Values from experiment

According to lab measurements, Si (donor, interstitial Mg(0), for Mg) has a defect level below the conduction band of 0.1075 eV. In the laboratory, Si (0/+ transition, emission activation energy, for Mn) shows a defect level below the conduction band of 0.42 eV. According to lab measurements, GaP (isoelectronic electron trap, nearest-neighbour Zn on Ga and O on P, for Zn-O complex) has a defect level below the conduction band of 0.3 eV. In the laboratory, Si0.96Ge0.04 (film, -/-- transition, apparent activation energy, strained n-type layer, alpha irradiated, for divacancy) shows a defect level below the conduction band of 0.24 eV. In the laboratory, Si (acceptor, for Fe-B pair) shows a defect level below the conduction band of 0.23 eV. In the laboratory, Si (A-center, for vacancy-oxygen complex) shows a defect level below the conduction band of 0.17 eV. According to lab measurements, Si (acceptor, substitutional, for Ni) has a defect level below the conduction band of 0.39 eV. According to lab measurements, Si (donor, approximate, for interstitial boron-interstitial oxygen pair (BiOi)) has a defect level below the conduction band of 0.25 eV. According to lab measurements, ZnSe (Co2+ 4A2 ground state, Zn site; literature values disagree, for Co) has a defect level below the conduction band of 2.2 eV. According to lab measurements, Si (Co-related electron trap in n-type, activation energy, for Co) has a defect level below the conduction band of 0.21 eV. In the laboratory, Si (acceptor, interstitial, for Hf) shows a defect level below the conduction band of 0.1 eV. In the laboratory, Si (metastable defect, for substitutional P-interstitial C pair) shows a defect level below the conduction band of 0.21 eV. According to lab measurements, Si (for vacancy-phosphorus pair) has a defect level below the conduction band of 0.4 eV. In the laboratory, GaN (film, acceptor-type, Fe-related defect, Arrhenius activation energy, HEMT buffer layer, for Fe) shows a defect level below the conduction band of 0.63 eV. According to lab measurements, SiC (R3m, 27R, donor, thermal ionization energy at nitrogen concentration about 3e18 cm-3, for N) has a defect level below the conduction band of 0.03 eV. In the laboratory, Si (acceptor, (-/0) transition, for C interstitial) shows a defect level below the conduction band of 0.1 eV. In the laboratory, Si (acceptor, E(230 K) DLTS level, for divacancy) shows a defect level below the conduction band of 0.43 eV. In the laboratory, Si (level associated with singly negative charge state, seen when level is empty, n-type, for divacancy) shows a defect level below the conduction band of 0.4 eV. According to lab measurements, ZnO (ceramic, electron trap L2, thermal activation energy, tentative assignment to O vacancy, for O vacancy) has a defect level below the conduction band of 0.33 eV. In the laboratory, Si (electron trap, quenched, float-zone, for Fe) shows a defect level below the conduction band of 0.35 eV. In the laboratory, Si (4.6e+18 carriers per cm³, donor, lowered by heavy doping, for As) shows a defect level below the conduction band of 0.014 eV. In the laboratory, CdTe (donor, Cl on Te site, Cl ion implanted, for Cl) shows a defect level below the conduction band of 0.014 eV. In the laboratory, Ga2O3 (C2/m, β, Ga site, likely assignment, thermal activation energy, for Fe) shows a defect level below the conduction band of 0.78 eV. According to lab measurements, Si (doubly negative charge state, electron-irradiated, for divacancy) has a defect level below the conduction band of 0.23 eV. According to lab measurements, Ge (triple acceptor, (2-/3-) level, substitutional, for Cu) has a defect level below the conduction band of 0.26 eV. According to lab measurements, Ge (donor, substitutional, approximate value, for As) has a defect level below the conduction band of 0.01 eV. In the laboratory, Ge (acceptor, second of three levels, for Ag) shows a defect level below the conduction band of 0.28 eV. In the laboratory, GaAs (donor, for Si, 4 K) shows a defect level below the conduction band of 0.006 eV. According to lab measurements, GaN (film, Fe-related electron trap, thermal emission activation energy from Arrhenius plot, in HEMT buffer, for Fe, 303 to 343 K) has a defect level below the conduction band of 0.55 eV. In the laboratory, SiC (film, 4H, donor, cubic site, implanted epilayer, approximate, for P) shows a defect level below the conduction band of 0.093 eV. According to lab measurements, ZnSe (substitutional Mn, d5 when filled, optical threshold, for Mn) has a defect level below the conduction band of 2 eV. According to lab measurements, Ge (double acceptor, substitutional, -/2-, for Ni) has a defect level below the conduction band of 0.299 eV.